Be (heat of formation of gaseous atoms) | measured | cohesive energy 78 kcal/mol
U (enthalpy of formation of gaseous atoms at 298 K, 298 K) | measured | cohesive energy 125 kcal/mol
U (heat of sublimation at 25 C, 298 K) | measured | cohesive energy 128 kcal/mol
Au (heat of atomization, 300 K) | measured | cohesive energy 87.3 kcal/mol
BaO (Fm-3m, rock salt) | measured | cohesive energy 235 kcal/mol
K (sublimation enthalpy to monatomic gas at 298 K, 298 K) | measured | cohesive energy 21.45 kcal/mol
Ce (γ) | measured | cohesive energy 97.9 kcal/mol
AlAs (F-43m, zincblende) | measured | cohesive energy 179 kcal/mol
Y (enthalpy of formation of gaseous atoms at 298 K, 298 K) | measured | cohesive energy 101.5 kcal/mol
B (heat of formation of gaseous atoms) | measured | cohesive energy 134 kcal/mol
Pt | measured | cohesive energy 134.7 kcal/mol
K (bcc, sublimation heat at 0 K, 0 K) | measured | cohesive energy 21.5 kcal/mol
Tm (heat of atomization at 298 K, 298 K) | measured | cohesive energy 58 kcal/mol
Sb (standard enthalpy of atomisation) | measured | cohesive energy 60.8 kcal/mol
La | measured | cohesive energy 103 kcal/mol
Pt (heat of sublimation, approximate) | measured | cohesive energy 127 kcal/mol
Re (298 K) | measured | cohesive energy 189 kcal/mol
Na (Im-3m, A2, heat of sublimation at 298 K, 298 K) | measured | cohesive energy 25.6 kcal/mol
Ba (enthalpy of sublimation) | measured | cohesive energy 42.5 kcal/mol
W (heat of atomization, 300 K) | measured | cohesive energy 200 kcal/mol
Pd (Fm-3m, A1, heat of sublimation at 298 K, 298 K) | measured | cohesive energy 90 kcal/mol
RbI (Fm-3m, rock-salt) | measured | cohesive energy 123.6 kcal/mol
Rb (sublimation heat at 0 K, 0 K) | measured | cohesive energy 19.6 kcal/mol
Tl (heat of sublimation at room temperature, 298 K) | measured | cohesive energy 40 kcal/mol